Measured properties

According to lab measurements, Nb0.4Ta0.6 has a superconducting temperature of 5.3 K.
According to lab measurements, Nb3Al (Pm-3n, film, A15, reacted Nb/Al multilayer at 800 C, probably slightly Al-deficient, broad transition) has a superconducting temperature of 16 K.
In the laboratory, Nb37Ti63 shows a superconducting temperature of 9.1 K.
According to lab measurements, Mo0.8B0.1P0.1 (amorphous) has a superconducting temperature of 9.1 K.
In the laboratory, ZrN (powder, onset, made by rapid metathesis) shows a superconducting temperature of 8.5 K.
In the laboratory, Tl2Ba2CuO6 (approximate, doping-dependent sample) shows a superconducting temperature of 20 K.
In the laboratory, Hg3Mg5 (hP16 (Mn5Si3 type)) shows a superconducting temperature of 0.48 K.
In the laboratory, Ag0.03Tl0.97 shows a superconducting temperature of 2.7 K.
In the laboratory, In0.96Pb0.04 shows a superconducting temperature of 3.7 K.
In the laboratory, PrRu4As12 (Im-3, polycrystal, filled skutterudite, zero resistance; small impurity phases present) shows a superconducting temperature of 2.4 K.
In the laboratory, Ti0.5Nb0.1Ta0.4 (bcc, quenched alloy, approximate value) shows a superconducting temperature of 8.7 K.
According to lab measurements, Re3W (I-43m, α-Mn type (χ phase)) has a superconducting temperature of 6.5 K.
In the laboratory, URu2Si2 shows a superconducting temperature of 1.1 K.
In the laboratory, FeSr2YCu2O8 (1212-type, onset, oxygen content 8-delta, annealed under reducing conditions) shows a superconducting temperature of 60 K.
In the laboratory, HgBa2CaCu2O6 (annealed in O2, maximum value) shows a superconducting temperature of 127 K.
According to lab measurements, Ir0.8Rh0.2 (fixed-point device reference value) has a superconducting temperature of 0.03 K.